Measured properties

According to lab measurements, ZrB2 (low temperature, acoustic modes only convention, calorimetric) has a Debye temperature of 585 K.
In the laboratory, Cu (calorimetric, 14 to 773 K) shows a Debye temperature of 315 K.